Laboratory data

- Al6Si2O13 (ceramic, mullite, mean up to 200 C): linear thermal expansion coefficient (lab-measured) 4 10⁻⁶/K